When Al2O3 (theoretical (full) density) is measured, the density is 4 g/cm³.
Researchers measured Cu (polycrystal, commercial grade rod) and found that its density is 8.9 g/cm³.
Researchers measured AgBr (face centered cubic) and found that its density is 6.5 g/cm³.
Researchers measured Li3PO4 (Pnma, orthorhombic (S1_2)) and found that its density is 2.5 g/cm³.
Researchers measured Zr0.5015Yb0.4985O1.75075 (Fm-3m, fluorite) and found that its density is 7.6 g/cm³.
When Cu3AsS4 (luzonite) is measured, the density is 4.4 g/cm³.
Researchers measured CdTeO3 (cubic) and found that its density is 6 g/cm³.
Researchers measured SeO2 (selenolite) and found that its density is 4.2 g/cm³.
Researchers measured NpCl3 (hexagonal) and found that its density is 5.6 g/cm³.
Researchers measured Be (technically pure, 298 K) and found that its density is 1.9 g/cm³.
Researchers measured Al2O3 (ceramic, hot pressed, approximate, 298 K) and found that its density is 3.9 g/cm³.
Researchers measured Se (298 K) and found that its density is 4.8 g/cm³.